Experimental results

[experimental] Ba3V4O13 (ceramic, monoclinic, microwave frequency, sintered at 600 °C): static permittivity = 9.6
[experimental] Al2O3 (at 1 MHz, 298 K): static permittivity = 10
[experimental] BaS (Fm-3m, rock salt): static permittivity = 11.3
[experimental] SmZrTaO6 (ceramic, microwave frequency): static permittivity = 21.2
[experimental] Al2O3 (sapphire, at 10 GHz, in the basal plane, 25 K): static permittivity = 9.4
[experimental] AlN (2H): static permittivity = 8.5
[experimental] SiO2 (quartz, X-cut, clamped, along a): static permittivity = 4.5
[experimental] Sr0.6Ba0.4Nb2O6 (tetragonal 4mm, along c): static permittivity = 800